Values from experiment

- HgBa2Ca3Cu4O10 (polycrystal, Hg-1234, Hg-deficient, about 0.25 nominal): superconducting temperature (experimental) 126 K